Values from experiment

compound, source, superconducting temperature [K]
PrFeAsO0.7, experimental, 42
"Sr0.68La0.32Fe2As2 (film, onset, epitaxial film)", experimental, 21
"TaV2 (P63/mmc, C-14)", experimental, 10
"Nb0.5Hf0.5 (β (bcc), cold worked 99.8%)", experimental, 7.2
"Ti (film, maximum in a series of films)", experimental, 1.3
FeSe0.5Te0.5 (11), experimental, 16
"La1.8Sr0.2CuO4 (film, K2NiF4 type, onset, epitaxial sputtered film on SrTiO3(100), annealed in air at 900 C, nominal target composition)", experimental, 34
"YBa2Cu3O7 (film, orthorhombic (123), onset, plasma-sprayed coating, oxygen annealed at 970 C)", experimental, 91